Measured properties

## Au76Fe1Ge13Si10 (amorphous, relative to alpha-Fe, for Fe)
Lab-measured results
isomer shift: 0.23 mm/s

## Fe0.0102WO3 (relative to Fe metal, for Fe, 300 K)
Lab-measured results
isomer shift: 1.16 mm/s

## KFeF3 (relative to alpha-Fe, for Fe, 298 K)
Lab-measured results
isomer shift: 1.33 mm/s

## Ti0.824Fe0.176 (β, relative to α-Fe; 20 wt% Fe, homogenized, for Fe, 298 K)
Lab-measured results
isomer shift: -0.17 mm/s

## FeCO3 (siderite, relative to alpha-Fe, for Fe, 298 K)
Lab-measured results
isomer shift: 1.24 mm/s

## FeCl2(H2O)2 (relative to Fe metal, for Fe, 78 K)
Lab-measured results
isomer shift: 1.08 mm/s

## Fe2Mo6S8 (relative to Fe metal, for Fe, 90 K)
Lab-measured results
isomer shift: 0.81 mm/s

## NpAl4 (relative to NpO2, for Np, 4.2 K)
Lab-measured results
isomer shift: 14 mm/s

## AuBr3 (relative to 197Pt/Pt source, liquid helium temperature, for Au)
Lab-measured results
isomer shift: 0.2 mm/s

## H4Fe(CN)6(H2SO4)5 (relative to metallic iron, for Fe, 300 K)
Lab-measured results
isomer shift: -0.142 mm/s

## Fe2O3 (R-3c, powder, hematite, against metallic iron, for Fe, 77 K)
Lab-measured results
isomer shift: 0.46 mm/s

## Li2.44Ti2.83Fe0.13O7 (Pnma, ramsdellite, vs alpha-Fe; octahedral Fe(II), 80% subspectrum; electrochemically lithiated, for Fe)
Lab-measured results
isomer shift: 0.99 mm/s

## SnBr4 (relative to SnO2, for Sn, 77 K)
Lab-measured results
isomer shift: 1.1 mm/s

## GdI3 (129I, relative to ZnTe, for I, 77 K)
Lab-measured results
isomer shift: -0.38 mm/s

## Fe2(Fe(CN)6) (low-spin Fe(II) site, relative to Fe metal, for Fe, 77 K)
Lab-measured results
isomer shift: -0.09 mm/s

## NpPd3 (237Np, against NpAl2, for Np, 4.2 K)
Lab-measured results
isomer shift: -2.19 mm/s

## RuO2 (relative to Ru metal, for Ru, 4.2 K)
Lab-measured results
isomer shift: -0.22 mm/s

## Na2TeO3(H2O)5 (against 125I/Cu, for Te, 78 K)
Lab-measured results
isomer shift: 0.13 mm/s

## FeTe2 (against 125I/Cu, for Te, 86 K)
Lab-measured results
isomer shift: 0.25 mm/s

## Fe0.748Al0.252 (DO3, mean, relative to alpha-Fe, ordered alloy, for Fe)
Lab-measured results
isomer shift: 0.147 mm/s

## SnCo2O4 (Fd-3m, polycrystal, inverse spinel, against BaSnO3, for Sn, 4.2 K)
Lab-measured results
isomer shift: 0.216 mm/s

## Fe2(PO4)O (α, Fe(III) site, relative to α-iron, for Fe, 100 K)
Lab-measured results
isomer shift: 0.542 mm/s

## MnTiO3 (I, relative to Fe metal; dilute Fe probe, for Fe, 298 K)
Lab-measured results
isomer shift: 1.1 mm/s

## K2OsF6 (69.6 keV line of 189Os, relative to 189Ir metal source, for Os)
Lab-measured results
isomer shift: 0.096 mm/s

## Cr0.4Co0.1Zn0.5Fe2O4 (Fd-3m, spinel, against metallic iron, tetrahedral A site, for Fe, 298 K)
Lab-measured results
isomer shift: 0.157 mm/s

## KICl4(H2O) (127I, relative to ZnTe, for I)
Lab-measured results
isomer shift: -1.39 mm/s

## KMg1.6Fe1.2Mn0.1Ti0.1AlSi3O10(OH)2 (mica, against Fe metal; octahedral Fe3+, 8% of area, for Fe, 298 K)
Lab-measured results
isomer shift: 0.31 mm/s

## Ge0.075Te0.925 (amorphous, film, relative to 125Sb in Cu source, as-sputtered, for Te)
Lab-measured results
isomer shift: 0.38 mm/s

## KOsO3N (69.6 keV line of 189Os, relative to 189Ir metal source, for Os)
Lab-measured results
isomer shift: -0.154 mm/s

## FeOOH (δ, relative to sodium nitroprusside, for Fe, 300 K)
Lab-measured results
isomer shift: 0.76 mm/s

## FeOCl (polycrystal, relative to iron metal, for Fe, 300 K)
Lab-measured results
isomer shift: 0.369 mm/s

## YBa2(Cu0.95Fe0.05)3O7 (powder, relative to Fe metal; doublet A; similar for all Fe and oxygen contents, oxygen content nominal, for Fe)
Lab-measured results
isomer shift: -0.07 mm/s